ScH0.15 (80 K) was studied experimentally, and its unit cell equals a = 3.318 Å, c = 5.277 Å.